Hg3S2I2
Bandgap: 2.25 eV

platinum(IV) sulfide (PtS2)
Bandgap: 0.95 eV